Reported measurements

In the laboratory, CaB2O2(OH)4 (C2/c, vimsite) shows a density of 2.54 g/cm³.

In the laboratory, Ba(IO3)2(H2O) (monoclinic) shows a density of 4.66 g/cm³.

In the laboratory, Zn3Sb2 (specific gravity) shows a density of 6.327 g/cm³.

According to lab measurements, ZnS (P63mc, wurtzite, specific gravity of mineral) has a density of 4.09 g/cm³.

In the laboratory, FeS2 (Pnnm, marcasite, specific gravity) shows a density of 4.92 g/cm³.

According to lab measurements, SiO2 (high cristobalite (cubic; α-cristobalite in source), high-temperature form, stable 1470-1713 C) has a density of 2.23 g/cm³.

In the laboratory, Pt (293 K) shows a density of 21.5 g/cm³.

According to lab measurements, SrBi2Ta2O9 (orthorhombic layered perovskite, theoretical density from lattice constants) has a density of 8.785 g/cm³.

In the laboratory, Al4MgY (P63/mmc, MgZn2 type, X-ray density) shows a density of 3.48 g/cm³.

In the laboratory, S (orthorhombic S8) shows a density of 2.06 g/cm³.

In the laboratory, Na2Mg(SO4)2(H2O)4 (blödite) shows a density of 2.23 g/cm³.

According to lab measurements, (CaO)4(Al2O3)(H2O)19 (α2) has a density of 1.81 g/cm³.

In the laboratory, Pb2Cu5(UO2)2(SeO3)6(OH)6(H2O)2 (demesmaekerite, directly measured) shows a density of 5.28 g/cm³.

In the laboratory, Pr (Im-3m, β, bcc, phase stable above 798 C) shows a density of 6.64 g/cm³.

According to lab measurements, KAuBr4(H2O)2 (monoclinic) has a density of 4.08 g/cm³.

According to lab measurements, CrCl3(H2O)6 ([Cr(H2O)5Cl]Cl2·H2O) has a density of 1.76 g/cm³.

In the laboratory, W20O58 (β, theoretical (X-ray) density) shows a density of 7.16 g/cm³.

In the laboratory, NbBr4 (orthorhombic, X-ray density) shows a density of 4.77 g/cm³.

According to lab measurements, SiO2 (β-tridymite (intermediate form), form stable above 117 C) has a density of 2.242 g/cm³.

In the laboratory, ZnS (F-43m, zincblende) shows a density of 4.087 g/cm³.

According to lab measurements, Fe (pure) has a density of 7.86 g/cm³.

According to lab measurements, SiC has a density of 3.14 g/cm³.

According to lab measurements, Pu (Im-3m, ε, bcc, phase stable 472-640 C) has a density of 16.48 g/cm³.

In the laboratory, NaCr(SiO3)2 (ureyite (pyroxene)) shows a density of 3.6 g/cm³.